Laboratory data

formula & method & formation enthalpy [kJ/mol] \\
\hline
Fe2O3 (R-3c, hematite, internally consistent dataset, optimised value, 298 K) & experiment & -822 \\
Cr2O3 (R-3c, eskolaite, 298.15 K) & experiment & -1141 \\